{"formula": "BaSnO3 (Pm-3m, ceramic, cubic perovskite)", "source": "experimental", "static permittivity": 20}
{"formula": "CsPbCl3 (at 0.1-1 MHz, 300 K)", "source": "experimental", "static permittivity": 14.37}